Laboratory data

composition, source, transverse speed of sound [km/s]
"BeB2 (ceramic, contains a small amount of Be2B, sample density 2.25 g/cm3)", measured, 8.3
"Ca5(PO4)3F (fluorapatite, isotropic polycrystal average)", measured, 3.8
La (293 K), measured, 1.5
"Al2O3 (isotropic average from single-crystal moduli, 300 K)", measured, 6.4